Experimental results

Experiments find that Ba2Si3O8 has a density of 3.9 g/cm³.